## KMnF3 (canted spins, weak ferromagnetism)
Experimental results
magnetic order: antiferromagnetic

## La2CuO4 (two-dimensional G-type)
Experimental results
magnetic order: antiferromagnetic

## FeO(OH) (β (akaganeite))
Experimental results
magnetic order: antiferromagnetic

## Fe3Si
Experimental results
magnetic order: ferromagnetic

## La0.67Sr0.33MnO3
Experimental results
magnetic order: ferromagnetic

## YbMo6S8
Experimental results
magnetic order: antiferromagnetic

## TmPt2Al3 (Cmmm, YPt2Al3 type)
Experimental results
magnetic order: ferromagnetic

## SrMnO3 (Pm-3m, cubic perovskite, G-type)
Experimental results
magnetic order: antiferromagnetic

## Ce2Pd2Sn (polycrystal, below 2.1 K; antiferromagnetic-type phase from 2.1 to 4.9 K)
Experimental results
magnetic order: ferromagnetic

## HoPdBi (F-43m, half-Heusler)
Experimental results
magnetic order: antiferromagnetic

## Ni3Al (itinerant)
Experimental results
magnetic order: ferromagnetic

## Eu (Im-3m, polycrystal, bcc, helical spin arrangement)
Experimental results
magnetic order: antiferromagnetic

## MnS (Fm-3m, α, rock salt, 4.2 K)
Experimental results
magnetic order: antiferromagnetic

## TmTiO3 (powder, colinear, R and Ti moments antiparallel along [001])
Experimental results
magnetic order: ferrimagnetic

## La0.45Sr0.55MnO3 (film, assigned A-type, 100 nm epitaxial film on SrTiO3 (001), strained)
Experimental results
magnetic order: antiferromagnetic

## Fe5GeTe2 (monolayer)
Experimental results
magnetic order: ferromagnetic

## MnCr2O4 (Fd-3m, spinel, ferrimagnetic spiral below 20 K)
Experimental results
magnetic order: ferrimagnetic

## EuCo2As2 (ThCr2Si2 type, Eu2+ moments, ambient-pressure phase)
Experimental results
magnetic order: antiferromagnetic

## LaMnSi2 (Cmcm, TbFeSi2 type)
Experimental results
magnetic order: ferromagnetic

## V2O3 (insulating phase below the metal-insulator transition)
Experimental results
magnetic order: antiferromagnetic

## Ba0.5Eu0.5TiO3 (perovskite)
Experimental results
magnetic order: antiferromagnetic

## Ba2Co2Fe12O22 (Y-type)
Experimental results
magnetic order: ferrimagnetic

## ScMnO3 (P63cm, hexagonal, noncollinear)
Experimental results
magnetic order: antiferromagnetic

## CoCO3 (R-3c, canted, weak ferromagnetism)
Experimental results
magnetic order: antiferromagnetic